Experimental results

composition	Knoop hardness (experimental) [GPa]
SiC (ceramic, 1 kg load, hot pressed at 2200 C with 2.5 wt% AlN, 0.5 wt% B4C and surfactant additives, near full density)	23
SiC (ceramic, 2000 g load, mixed 4H/6H, powder with 3.36 wt% O, 3.15 g/cm3)	19
Y2O3 (Ia-3, bixbyite)	8
BN ((111) face, cubic)	45
C (Fd-3m, diamond)	69
SiC	20
TiN (film)	20
Al2O3 (ceramic)	16